Laboratory data

compound, source, cohesive energy [eV per atom]
Nb2O5, measured, 6.79